Laboratory data

compound, source, density [g/cm³]
"Ni0.9551Cr0.0449 (furnace-cooled from 1273 K, 293 K)", experimental, 8.92
MnS2 (cubic), experimental, 3.463
"AgI (iodyrite (α), hexagonal, 303 K)", experimental, 5.683
B (β), experimental, 2.3
"Ti (Im-3m, β (bcc))", experimental, 4.35
"MnO2 (P42/mnm, pyrolusite)", experimental, 5.03
HfBe13, experimental, 3.93
"CdSO4(H2O) (P21/c, directly measured density)", experimental, 3.78
"Te (solid at melting point, 725 K)", experimental, 6.1
"Cs2TeCl6 (Fm-3m, cubic)", experimental, 3.51
"Zn2(PO4)(OH) (tarbuttite, colourless natural crystals)", experimental, 4.15
"(Mg0.2Fe0.8)3Al2Si3O12 (almandite-pyrope, garnet, 296 K)", experimental, 4.16